As measured, Zn (pure, redistilled, cast, 291 K) is found to have a thermal conductivity of 113 W/(m K).
As measured, TiC (ceramic, cubic) is found to have a thermal conductivity of 17.1 W/(m K).
As measured, Au (Fm-3m, fcc, 273 K) is found to have a thermal conductivity of 318 W/(m K).
As measured, SiO2 (amorphous, 300 K) is found to have a thermal conductivity of 1.34 W/(m K).
Ni (technical purity, 99.4%, 293 K) was studied experimentally, and its thermal conductivity equals 69 W/(m K).
As measured, Al2O3 (sapphire, along 36 deg to c, 77 K) is found to have a thermal conductivity of 1100 W/(m K).
As measured, Ti (P63/mmc, polycrystal, alpha (hcp), commercial purity, 473 K) is found to have a thermal conductivity of 15 W/(m K).
Pb (473 K) was studied experimentally, and its thermal conductivity equals 32.9 W/(m K).
U (highest-purity specimen, 500 K) was studied experimentally, and its thermal conductivity equals 32 W/(m K).
As measured, Co (highest-purity specimen, 100 K) is found to have a thermal conductivity of 160 W/(m K).
As measured, Ti2AlC (211 MAX phase, lattice part, electronic part subtracted via Wiedemann-Franz, 1300 K) is found to have a thermal conductivity of 16 W/(m K).
Si3N4 (373 K) was studied experimentally, and its thermal conductivity equals 19.66 W/(m K).
As measured, Bi2S3 (Pnma, polycrystal, total, doped with 0.5 wt% SnCl4, 673 K) is found to have a thermal conductivity of 0.67 W/(m K).
ThO2 (ceramic) was studied experimentally, and its thermal conductivity equals 13.8 W/(m K).
As measured, Ta (373 K) is found to have a thermal conductivity of 54.4 W/(m K).
Pd (973 K) was studied experimentally, and its thermal conductivity equals 93 W/(m K).
CaCO3 (R-3c, calcite, in the basal plane, 273 K) was studied experimentally, and its thermal conductivity equals 4.27 W/(m K).
As measured, W (233 K) is found to have a thermal conductivity of 186 W/(m K).
As measured, Fe (1400 K) is found to have a thermal conductivity of 31.2 W/(m K).
Ti0.855Cr0.145 (bcc, approximate, matrix phase in diffusion multiple containing Laves precipitates) was studied experimentally, and its thermal conductivity equals 7 W/(m K).
Cr (listed for metal coatings, 298 K) was studied experimentally, and its thermal conductivity equals 93.7 W/(m K).
ThO2 (fcc, 298 K) was studied experimentally, and its thermal conductivity equals 9.7 W/(m K).
Ag0.798Pd0.202 was studied experimentally, and its thermal conductivity equals 90 W/(m K).
Na24Si136 (Fd-3m, type II clathrate, total, large electronic contribution, 300 K) was studied experimentally, and its thermal conductivity equals 24 W/(m K).